{"formula": "V0.015Zr0.985 (polycrystal, for V, 1166 to 1480 K)", "source": "lab-measured", "diffusion prefactor D0 [cm²/s]": 1.5e-05}
{"formula": "Cu2S (α, for Ag)", "source": "lab-measured", "diffusion prefactor D0 [cm²/s]": 0.00038}